{"formula": "Fe (for N)", "source": "measured", "activation energy of diffusion [eV]": 0.78924}
{"formula": "AgBr (for Br, 605 to 643 K)", "source": "measured", "activation energy of diffusion [eV]": 1.93}
{"formula": "Ti (α, for H, 883 to 1173 K)", "source": "measured", "activation energy of diffusion [eV]": 0.64}
{"formula": "NiFe2O4 (Fd-3m, spinel, 55Fe tracer, for Fe)", "source": "measured", "activation energy of diffusion [eV]": 3.56}